Experimental results

In the laboratory, Fe (low-temperature limit, calorimetric) shows a Debye temperature of 470 K.
In the laboratory, H2 (solid, para-hydrogen, from heat capacity at T near half the Debye temperature, calorimetric) shows a Debye temperature of 115 K.
In the laboratory, C (Fd-3m, diamond, fitted where Cv is about half the Dulong-Petit value, calorimetric) shows a Debye temperature of 1860 K.
According to lab measurements, Al68.7Pd21.7Mn9.6 (icosahedral quasicrystal, elastic) has a Debye temperature of 481 K.